Reported measurements

In the laboratory, Fe2TiO5 (pseudobrookite, along c) shows a linear thermal expansion coefficient of 3 10⁻⁶/K. In the laboratory, Co (approximate, 298 K) shows a linear thermal expansion coefficient of 12 10⁻⁶/K. In the laboratory, CdS (hexagonal, along c) shows a linear thermal expansion coefficient of 2.5 10⁻⁶/K. According to lab measurements, Ag3SbS3 (R3c, pyrargyrite, along c, 313 K) has a linear thermal expansion coefficient of -1.19 10⁻⁶/K.